When SrH2 (orthorhombic) is measured, the melting point is 1050 °C. When Ge (bulk) is measured, the melting point is 930 °C.